{"formula": "MnP (MnP type)", "source": "experimental", "unit cell": "a = 5.258 Å, b = 3.172 Å, c = 5.918 Å"}
{"formula": "Cs2S6 (triclinic)", "source": "experimental", "unit cell": "a = 11.53 Å, b = 9.18 Å, c = 4.67 Å"}
{"formula": "Na4Mg3(PO4)2(P2O7)", "source": "experimental", "unit cell": "a = 17.985 Å, b = 6.525 Å, c = 10.511 Å"}
{"formula": "Nb3Ge (Pm-3n, A15, as-deposited, sample contains impurity phases)", "source": "experimental", "unit cell": "a = 5.142 Å"}
{"formula": "AgGaSe2 (I-42d, chalcopyrite)", "source": "experimental", "unit cell": "a = 5.973 Å, c = 10.85 Å"}
{"formula": "In2O3 (film, cubic, undoped, spray-deposited)", "source": "experimental", "unit cell": "a = 10.142 Å"}
{"formula": "Co2Cr0.6Fe0.4Al (polycrystal, B2, not annealed; doubled cell, as for L2_1)", "source": "experimental", "unit cell": "a = 5.737 Å"}
{"formula": "Mg2SiO4 (powder, forsterite, 298 K)", "source": "experimental", "unit cell": "a = 4.747 Å, b = 10.18 Å, c = 5.977 Å"}
{"formula": "BaThF6 (D0_6)", "source": "experimental", "unit cell": "a = 4.29 Å, c = 7.54 Å"}
{"formula": "Tl0.75Bi0.25Sr2CuO5 (P4/mmm, ceramic, tetragonal, annealed in air at 400 C for 1 h, superconducting, oxygen content 5±δ)", "source": "experimental", "unit cell": "a = 3.741 Å, c = 9.018 Å"}
{"formula": "NH4Br (powder, solid, cubic, 298 K)", "source": "experimental", "unit cell": "a = 4.06 Å"}
{"formula": "Al0.80Sc0.20N (P63mc, film, wurtzite, epitaxial, sputtered at 800 C)", "source": "experimental", "unit cell": "a = 3.21 Å"}
{"formula": "Nb5Si3 (α, tetragonal)", "source": "experimental", "unit cell": "c = 11.884 Å"}
{"formula": "Sm2O3 (monoclinic)", "source": "experimental", "unit cell": "a = 14.18 Å"}
{"formula": "Ca8Mg2FeAl9Si12O42(OH)14 (pumpellyite)", "source": "experimental", "unit cell": "a = 8.831 Å, b = 5.894 Å, c = 19.1 Å"}
{"formula": "Mg6Cr2(OH)16CO3(H2O)4 (P63/mmc, barbertonite)", "source": "experimental", "unit cell": "a = 6.17 Å, c = 15.52 Å"}
{"formula": "Li5GeN3 (Ia-3, fluorite-derived)", "source": "experimental", "unit cell": "a = 9.61 Å"}
{"formula": "Al(NO3)3(H2O)9", "source": "experimental", "unit cell": "a = 10.86 Å, b = 9.59 Å, c = 13.83 Å"}
{"formula": "EuMo6S8 (R-3, rhombohedral, hexagonal axes)", "source": "experimental", "unit cell": "c = 11.54 Å"}
{"formula": "V3O5 (low-temperature phase, 298 K)", "source": "experimental", "unit cell": "a = 9.859 Å"}
{"formula": "Ga2O3 (β)", "source": "experimental", "unit cell": "a = 12.214 Å, b = 3.037 Å, c = 5.798 Å"}
{"formula": "Te (hexagonal A8, 293 K)", "source": "experimental", "unit cell": "a = 4.456 Å, c = 5.927 Å"}
{"formula": "HgLa (Pm-3m, CsCl type, 298 K)", "source": "experimental", "unit cell": "a = 3.845 Å"}
{"formula": "NaGaGe3O8 (high albite, 298 K)", "source": "experimental", "unit cell": "a = 8.451 Å, b = 13.372 Å, c = 7.371 Å"}
{"formula": "NH4NO3 (P42, V, 123 K)", "source": "experimental", "unit cell": "a = 7.98 Å, c = 9.78 Å"}
{"formula": "HgAl12O19 (P63/mmc)", "source": "experimental", "unit cell": "a = 5.58 Å, c = 22.68 Å"}
{"formula": "YBa2Cu3O7 (orthorhombic)", "source": "experimental", "unit cell": "a = 3.827 Å, b = 3.877 Å, c = 11.708 Å"}
{"formula": "La0.8Ca0.2Cr0.78Co0.1Mn0.12O3 (powder, orthorhombic perovskite)", "source": "experimental", "unit cell": "a = 5.474 Å, b = 7.753 Å, c = 5.51 Å"}
{"formula": "Pu (polycrystal, α, 300 K)", "source": "experimental", "unit cell": "a = 6.183 Å, b = 4.822 Å, c = 10.963 Å"}
{"formula": "Mg2SiO4 (forsterite)", "source": "experimental", "unit cell": "a = 10.19 Å, b = 5.987 Å, c = 4.753 Å"}
{"formula": "Nb2Al (P42/mnm, FeCr (sigma) type)", "source": "experimental", "unit cell": "a = 9.943 Å"}
{"formula": "Cu3.75Ba4Si2Te9 (orthorhombic)", "source": "experimental", "unit cell": "a = 13.429 Å, b = 20.098 Å, c = 8.57 Å"}